Reported measurements

In the laboratory, Ce shows a Vickers hardness of 0.28 GPa.

In the laboratory, TiB2 (5 N load) shows a Vickers hardness of 21 GPa.

In the laboratory, TiN (ceramic) shows a Vickers hardness of 21 GPa.

According to lab measurements, Ni75Si8B17 (amorphous) has a Vickers hardness of 8.4 GPa.

According to lab measurements, Si3N4 (ceramic, 9.8 N load, projectile ball) has a Vickers hardness of 15 GPa.

In the laboratory, Si (298 K) shows a Vickers hardness of 10 GPa.

In the laboratory, Al2O3 (ceramic, 2.5 kg load) shows a Vickers hardness of 18 GPa.

In the laboratory, Mo2Ti2AlC3 (ceramic, 99% dense) shows a Vickers hardness of 4.8 GPa.

In the laboratory, GaN ((0001) face, 0.5 N load, 30 s dwell, 298 K) shows a Vickers hardness of 10 GPa.

According to lab measurements, Pb has a Vickers hardness of 0.032 GPa.

According to lab measurements, Nd0.2Dy0.2Ho0.2Y0.2Er0.2TaO4 (film, plasma-sprayed coating) has a Vickers hardness of 8.1 GPa.

In the laboratory, BN (polycrystal, cubic, hot shock-consolidated 40-50 um powder, load 4.9 or 9.8 N) shows a Vickers hardness of 53 GPa.

In the laboratory, W2C (P-31m, polycrystal, ε, ordered trigonal, annealed at 1370 K; sample also contains about 15 wt% W) shows a Vickers hardness of 15 GPa.

According to lab measurements, B4C (ceramic, test force 0.49 N) has a Vickers hardness of 40 GPa.

In the laboratory, (Na2O)0.20(B2O3)0.80 (amorphous, annealed glass, batch composition, load 245 mN, 293 K) shows a Vickers hardness of 3.8 GPa.

In the laboratory, Ti2SnC (polycrystal) shows a Vickers hardness of 3.5 GPa.

In the laboratory, LaB6 (load 0.98 N, flux-grown, (110) of needles and (100) of plates) shows a Vickers hardness of 26 GPa.

In the laboratory, BeO shows a Vickers hardness of 7 GPa.

In the laboratory, NbN shows a Vickers hardness of 14 GPa.

In the laboratory, Ti2AlC0.7 (polycrystal, 211 MAX phase, 50 N load, 6 um grains) shows a Vickers hardness of 5.8 GPa.

According to lab measurements, Zr2WP2O12 (ceramic, about 97% dense, sintered with MgO additive) has a Vickers hardness of 4.4 GPa.

In the laboratory, SiC (ceramic, armour-grade tile, density 3.154 g/cm3) shows a Vickers hardness of 25 GPa.

According to lab measurements, Mo2C (hexagonal, 50 g load) has a Vickers hardness of 15 GPa.

According to lab measurements, Ag0.96Pd0.04 (annealed) has a Vickers hardness of 0.38 GPa.

In the laboratory, Ti3AlC2 (polycrystal, fine-grained) shows a Vickers hardness of 3.5 GPa.

In the laboratory, TiC0.59 (ceramic, disordered cubic, microhardness, quenched, before annealing) shows a Vickers hardness of 20 GPa.

In the laboratory, Al2O3 (ceramic, grain size 20 um, 99.9% dense) shows a Vickers hardness of 19 GPa.

According to lab measurements, ZrB2 (298 K) has a Vickers hardness of 22 GPa.

In the laboratory, CuAl (polycrystal, η, 49 N load) shows a Vickers hardness of 6.2 GPa.

According to lab measurements, Si3N4 (ceramic, no CNTs, sintered with Y2O3-Al2O3-TiO2-AlN additives, gas-pressure sintered and HIPped, 98.1% dense) has a Vickers hardness of 15 GPa.

According to lab measurements, LaB6 ((001) face, approximate, load 5 N, melt-grown, 298 K) has a Vickers hardness of 21 GPa.

In the laboratory, CaF2 (Fm-3m, fluorite) shows a Vickers hardness of 2 GPa.